## PtMnSb (Heusler)
Lab-measured results
Curie temperature: 572 K

## Mn1.1Fe0.9P0.47As0.53 (approximate)
Lab-measured results
Curie temperature: 292 K

## FeGe (P213, B20, bulk)
Lab-measured results
Curie temperature: 280 K

## Er0.58Au0.42 (amorphous)
Lab-measured results
Curie temperature: 9.5 K

## CeRh3B2 (P6/mmm, CeCo3B2 type)
Lab-measured results
Curie temperature: 115 K

## FeBO3
Lab-measured results
Curie temperature: 348 K

## Tm3Co11B4
Lab-measured results
Curie temperature: 347 K

## LaCoPO (P4/nmm, ZrCuSiAs type)
Lab-measured results
Curie temperature: 43 K

## VOSe2O5 (P4cc, approximate, ferrimagnetic-like transition)
Lab-measured results
Curie temperature: 8 K

## Ni2MnGa (Fm-3m, L2_1 Heusler)
Lab-measured results
Curie temperature: 380 K

## La0.9Sr0.1MnO3 (approximate value)
Lab-measured results
Curie temperature: 150 K

## Sr3Fe2WO9 (perovskite, ferrimagnetic)
Lab-measured results
Curie temperature: 370 K